composition	Pockels coefficient (experimental) [pm/V]
SiO2 (point group 32, r11, unclamped)	-0.47
Sr0.75Ba0.25Nb2O6 (P4bm, tetragonal tungsten bronze, r33)	1400
LiNbO3 (at 633 nm, r33, clamped)	30.8
Sr0.75Ba0.25Nb2O6 (effective rc, clamped)	1090